Experiments find that PbSe (at 1060 nm, 298 K) has an extinction coefficient of 1.4. Experiment gives Al (at 632.8 nm) an extinction coefficient of 6.92.